Laboratory data

In the laboratory, S (standard enthalpy of atomisation) shows a cohesive energy of 278 kJ/mol.
According to lab measurements, Ge (enthalpy of atomization at 298 K, 298 K) has a cohesive energy of 376.6 kJ/mol.
According to lab measurements, Rb (sublimation enthalpy to gaseous atoms) has a cohesive energy of 82 kJ/mol.
In the laboratory, Ni (enthalpy of atomization at 298 K, 298 K) shows a cohesive energy of 429.7 kJ/mol.
In the laboratory, Xe (solid, sublimation enthalpy to atoms) shows a cohesive energy of 14.93 kJ/mol.
In the laboratory, Au (fcc, enthalpy of formation of monatomic gas) shows a cohesive energy of 379 kJ/mol.
According to lab measurements, P (enthalpy of atomization at 298 K, 298 K) has a cohesive energy of 315 kJ/mol.
In the laboratory, Mg (enthalpy of sublimation) shows a cohesive energy of 147 kJ/mol.
In the laboratory, Mg (atomisation enthalpy at 298 K, from the element's standard state, 298 K) shows a cohesive energy of 146.4 kJ/mol.
In the laboratory, Fe2O3 (standard enthalpy of atomisation at 298 K, 298 K) shows a cohesive energy of 2404.3 kJ/mol.
According to lab measurements, Ge (atomisation enthalpy) has a cohesive energy of 375 kJ/mol.
In the laboratory, Fe (Im-3m, bcc) shows a cohesive energy of 414.07 kJ/mol.
In the laboratory, Rh (sublimation enthalpy at 298.15 K, 298 K) shows a cohesive energy of 558 kJ/mol.
In the laboratory, Y (enthalpy of sublimation at 25 C, 298 K) shows a cohesive energy of 424.9 kJ/mol.
According to lab measurements, MnTe has a cohesive energy of 585 kJ/mol.
In the laboratory, Rb (enthalpy of atomization) shows a cohesive energy of 85.8 kJ/mol.
According to lab measurements, Ce (standard enthalpy of atomization, 298 K) has a cohesive energy of 423 kJ/mol.
In the laboratory, K (enthalpy of atomisation at 298 K, not 0 K, 298 K) shows a cohesive energy of 89 kJ/mol.
According to lab measurements, Ho (standard enthalpy of atomisation) has a cohesive energy of 297 kJ/mol.
According to lab measurements, Pt (standard atomisation enthalpy at 298 K, 298 K) has a cohesive energy of 566 kJ/mol.
In the laboratory, Mg (heat of sublimation at 25 C, 298 K) shows a cohesive energy of 148 kJ/mol.
In the laboratory, Ti (heat of sublimation) shows a cohesive energy of 471.8 kJ/mol.
In the laboratory, Mg (enthalpy of atomisation at 298 K, 298 K) shows a cohesive energy of 150 kJ/mol.
According to lab measurements, B (enthalpy of atomisation at 298 K, 298 K) has a cohesive energy of 561 kJ/mol.